Reported measurements

According to lab measurements, NpBr3 (α, hexagonal) has a density of 6.62 g/cm³.
According to lab measurements, Li2MoO3 (α, cubic, X-ray density) has a density of 4.89 g/cm³.
According to lab measurements, SiO2 (α-cristobalite) has a density of 2.35 g/cm³.
In the laboratory, NiAs (niccolite, hexagonal) shows a density of 7.77 g/cm³.